Measured properties

Task: give the experimental result for SiO2 (amorphous, film, for Ga, 1173 K).
Answer: diffusion coefficient 1.3e-13 cm²/s

Q: What diffusion coefficient has been measured for U (γ, for H, 1073 K)?
A: 0.00014 cm²/s.

Q: What diffusion coefficient has been measured for GaAs (under 3.0 atm As2, for As, 1323 K)?
A: 5.5e-16 cm²/s.

Q: What diffusion coefficient has been measured for LiNi0.5Mn1.5O4 (powder, spinel, apparent, composite battery electrode, at Ni2+/Ni3+ redox peak (partly delithiated), for Li)?
A: 1.14e-10 cm²/s.

Task: give the experimental result for Ag (for Ag, 1000 K).
Answer: diffusion coefficient 1.1e-10 cm²/s

Task: give the experimental result for Cu2O (self-diffusion, Cu-deficient, O2 pressure 40.023 hPa, for Cu, 1273 K).
Answer: diffusion coefficient 7.3e-08 cm²/s

Task: give the experimental result for Si (for He, 1500 K).
Answer: diffusion coefficient 2.6e-05 cm²/s

Q: What diffusion coefficient has been measured for Ti0.98Sn0.02 (β, partial diffusion coefficient, for Sn, 1523 K)?
A: 9.18e-09 cm²/s.

Task: give the experimental result for WO3 (film, chemical diffusion coefficient, sputtered film in propylene carbonate, for Li).
Answer: diffusion coefficient 2.1e-11 cm²/s

Task: give the experimental result for SiC (for Al, 2573 K).
Answer: diffusion coefficient 1e-11 cm²/s

Task: give the experimental result for Fe (γ, 0-2.0 at% Si, for Si, 1479 K).
Answer: diffusion coefficient 4e-10 cm²/s

Task: give the experimental result for Fe (about 22 at% Ni, for Ni, 1473 K).
Answer: diffusion coefficient 9e-11 cm²/s

Task: give the experimental result for Ge (for In, 1123 K).
Answer: diffusion coefficient 8e-13 cm²/s

Task: give the experimental result for Co1.21Fe1.79O4 (spinel, self-diffusion, for Fe, 1353 K).
Answer: diffusion coefficient 3.5e-12 cm²/s

Task: give the experimental result for Ag (for Cd, 1000 K).
Answer: diffusion coefficient 4.1e-10 cm²/s

Task: give the experimental result for HgSe (interdiffusion, metal saturated, extrapolated to pure compound, for Te, 823 K).
Answer: diffusion coefficient 1e-12 cm²/s

Task: give the experimental result for WO3 (film, chemical diffusion coefficient, for Li).
Answer: diffusion coefficient 1.6e-12 cm²/s